{"formula": "Al2S3 (Fd-3m, ζ, defect spinel type, stabilised with 2 at% As)", "source": "experimental", "unit cell": "a = 9.93 Å"}